Measured properties

NaV2O4F (V-O2 bond, for V-O) by measurement -> bond length 1.99 Å
Fe2O3 (R-3c, hematite (α), for Fe-O, 298 K) by measurement -> bond length 1.96 Å
PdF2 (P213, powder, high-pressure, distorted fluorite type, for Pd-F) by measurement -> bond length 2.18 Å
Cu2Pb5(SO4)3(CO3)(OH)6 (Pmn21, caledonite, shortest S-O, for S-O) by measurement -> bond length 1.46 Å
RbN3 (I4/mcm, for Rb-N) by measurement -> bond length 3.1 Å
Ag3SCN(NO3)2 (P-1, shortest Ag-O distance, error about 0.1 A, for Ag-O) by measurement -> bond length 2.25 Å
CaBr2 (rutile type, the other two bonds of the octahedron, for Ca-Br) by measurement -> bond length 2.914 Å
Fe3P (crystalline, average over neighbour shell, for Fe-Fe) by measurement -> bond length 2.68 Å